Experimental results

Task: give the experimental result for Mg10Si3O14(OH)4 (superhydrous phase B, 300 to 773 K).
Answer: volume thermal expansion coefficient 37.6 10⁻⁶/K

Task: give the experimental result for K2SO4 (Pnma, arcanite, orthorhombic).
Answer: volume thermal expansion coefficient 130 10⁻⁶/K

Task: give the experimental result for RbCl (89 to 194 K).
Answer: volume thermal expansion coefficient 92 10⁻⁶/K

Q: What volume thermal expansion coefficient has been measured for MgF2 (293 to 423 K)?
A: 32 10⁻⁶/K.

Task: give the experimental result for Zr (500 K).
Answer: volume thermal expansion coefficient 18.5 10⁻⁶/K

Task: give the experimental result for NaCl (293 K).
Answer: volume thermal expansion coefficient 121.2 10⁻⁶/K

Q: What volume thermal expansion coefficient has been measured for Cu (103 K)?
A: 31.2 10⁻⁶/K.

Q: What volume thermal expansion coefficient has been measured for SbI3 (mean over range, 78 to 194 K)?
A: 150 10⁻⁶/K.